Experimental results

Experiment gives Si3N4 (ceramic, hot pressed with sintering additive, 0% porosity, 100 g load) a Vickers hardness of 1700 kgf/mm².

Experiments find that Al2O3 (ceramic, sintered, approximate) has a Vickers hardness of 1300 kgf/mm².

Experiment gives ZrSiO4 (673 K) a Vickers hardness of 400 kgf/mm².

Experiment gives Mo0.966W0.034 (300 K) a Vickers hardness of 177 kgf/mm².

Experiments find that Mg2Al4Si5O18 (ceramic, cordierite) has a Vickers hardness of 1000 kgf/mm².

Experiment gives Al2O3 (ceramic, purity above 99.8 wt%, grain size 3-6 um) a Vickers hardness of 2300 kgf/mm².

Experiments find that Na2Ta4O11 (R-3c, natrotantite, 40 g load) has a Vickers hardness of 1270 kgf/mm².

Experiment gives Ca10(PO4)6(OH)2 (ceramic, hydroxyapatite, sintered, >99.2%) a Vickers hardness of 600 kgf/mm².

Experiment gives Ta (polycrystal, electron-beam-melted bar, annealed 3 h at 1200 °C) a Vickers hardness of 83 kgf/mm².

Experiment gives Cr3C2 a Vickers hardness of 1800 kgf/mm².

Experiments find that Ni (film, electrodeposited coating, as-deposited, fine-grained) has a Vickers hardness of 288 kgf/mm².

Experiment gives Mg17Al12 (second-phase crystals in Mg alloy, 423 K) a Vickers hardness of 168 kgf/mm².